Laboratory data

formula	diffusion prefactor D0 (experimental) [cm²/s]
U (Im-3m, gamma, chemical diffusion, up to solubility limit, for Fe, 1063 to 1273 K)	1.3
Ti0.85Fe0.15 (for Fe, 1123 to 1373 K)	52
SiO2 (amorphous, film, Ga2O3 vapour source, H2+H2O, for Ga, 1073 to 1173 K)	0.73
Ni0.5073Ga0.4927 (polycrystal, for Ni, 1083 to 1384 K)	0.012
NaCl (sulfate ion as diffusant, for SO4, 813 to 1013 K)	0.065
Si (atomic hydrogen, from high-temperature data, for H)	0.0094
Si (neutral-vacancy component of diffusivity, for B)	0.037
In0.12Pb0.88 (polycrystal, for Ag, 403 to 523 K)	0.037
Ag (for Cu)	1.2
TiN (Fm-3m, polycrystal, rock-salt, chemical diffusion, for N, 1623 to 1973 K)	20
Cu0.84Zn0.16 (α, chemical interdiffusion coefficient, for Zn)	0.095
Pr (hcp, for Au)	0.043
Si (intrinsic, for B)	0.76
Mg2SiO4 (olivine, for Si, 1573 to 1973 K)	1.5e-06
TiAl (P4/mmm, L1_0, for Cr)	52
Cu0.818Ni0.182 (polycrystal, for Zn, 1068 to 1278 K)	0.89
Ag (self-diffusion, for Ag)	0.4
Si (intrinsic, tracer self-diffusion, for Si, 1320 to 1660 K)	1460
LiNbO3 (for Yb, along a, 1203 to 1403 K)	2.41e-07
Nb (for H, 300 to 600 K)	0.0005
Ag (for Cu, 699 to 897 K)	0.029
Fe (chemical diffusion, at 0 at.% Sb, for Sb, 1053 to 1223 K)	2600
Mo0.44W0.56 (polycrystal, for Mo, 2173 to 2673 K)	0.17
Ti (Im-3m, β, above about 1200 C, for Nb)	9.5